Values from experiment

composition	electron mass (lab-measured) [m_e]
Ge (conductivity (optical) mass, heavily As-doped n-type)	0.16
Ge (transverse, 300 K)	0.082
P (black phosphorus, photon energy 1.3-3.2 meV, along c)	0.083
CdTe (conduction band edge)	0.093
Bi2Te3 (density-of-states)	0.45
IrSb3	1.51
CdS (P63mc, wurtzite)	0.17
GaN0.0001As0.9999 (film, 7.6e+18 carriers per cm³, density-of-states, at Fermi level, heavily n-type, 298 K)	0.07
GaAs (approximate, 300 K)	0.06
InAs (F-43m, zincblende, 300 K)	0.027
PbSe (Fm-3m, rock-salt, L-point conduction band minimum, relative to <111>, longitudinal)	0.07
PbSe (low temperature, transverse)	0.049
Ga0.40In0.6As0.85P0.15	0.045
ZnS (F-43m, zincblende)	0.2
Si (Delta valley, in units of free electron mass, longitudinal)	0.9
GaAs (conduction-band minimum at zone centre, 298 K)	0.0636
PbSe (conductivity mass, band edge, from mt and ml, 4 K)	0.047
GaAs (rounded value)	0.07
AlSb ((100) minimum, longitudinal)	1
InAs (n-type, band-edge mass extrapolated to zero field, 77 K)	0.023
ZnO (P63mc, zincite)	0.28
AlSb (cubic (Td), longitudinal)	1
GaN (P63mc, wurtzite, average mass)	0.22
SiC (6H, transverse)	0.42
GaN (in the basal plane)	0.21
GaAs (F-43m, film, zincblende, epitaxial, 15 K)	0.068
SiC (P63mc, 6H, geometric mean of M-Γ and M-K masses, in the basal plane)	0.48
InSb (4.3e+16 carriers per cm³, n-type, mass at Fermi level, nonparabolic band; measured at either 77 or 296 K)	0.0185
Ge (L-valley, longitudinal)	1.6
InAs (Γ valley, 298 K)	0.022
PbS (n-type, 1-17e17 cm-3, apparent Faraday mass assuming spherical energy surfaces, 77 K)	0.12
CdTe (298 K)	0.1